Values from experiment

In the laboratory, Ba2BiInSe5 (Cmc21, shortest, for Bi-Se, 293 K) shows a bond length of 2.706 Å.
According to lab measurements, KMo5O15(OH)(H2O)2 (P63/m, shorter of two K-O distances, for K-O) has a bond length of 2.92 Å.
In the laboratory, Lu3Al5O12 (Ia-3d, garnet, octahedral site, for Al-O) shows a bond length of 1.939 Å.
According to lab measurements, Na2HAsO4(H2O)7 (As-OH bond, for As-O) has a bond length of 1.728 Å.
In the laboratory, YSb (Fm-3m, NaCl type (B1), for Y-Sb) shows a bond length of 3.085 Å.
In the laboratory, BN (hexagonal (h-BN), for B-N) shows a bond length of 1.45 Å.
According to lab measurements, CuCl (γ, for Cu-Cl) has a bond length of 2.341 Å.
According to lab measurements, NaHSO4 (α, disordered-H tetrahedra, O with half H-donor function, for S-O) has a bond length of 1.485 Å.
According to lab measurements, K8Nb7P7O39 (P-1, shortest at Nb3 site, average structure of modulated phase, for Nb-O, 293 K) has a bond length of 1.72 Å.
In the laboratory, YBa2Cu3O6.91 (Pmmm, orthorhombic, Cu(2)-O(2), in CuO2 sheet along b, for Cu-O) shows a bond length of 1.958 Å.
In the laboratory, Tl2Ba2CaCu2O8 (2212, to O2 site; Tl displaced, partly Cu-substituted, for Tl-O, 130 K) shows a bond length of 2.002 Å.
According to lab measurements, K2Mn(SO4)2(H2O)4 (manganese-leonite, water H2O(1), first H, for O-H) has a bond length of 0.991 Å.